Reported measurements

As measured, Ag0.93Cu1.07S (form I (cubic), 469 K) is found to have a density of 6.283 g/cm³.

Y3Ni0.5SnS7 (hexagonal, calculated from X-ray cell) was studied experimentally, and its density equals 4.296 g/cm³.